The forbidden gap is 3.64 eV for Li₂La₂Ti₃O₁₀, 2.57 eV for CuLa₃GeS₇, 1.8 eV for LaGdCuO₄, 0 eV for LaRhSb, 0 eV for Ir₃La₇ and 1.87 eV for LaH₃.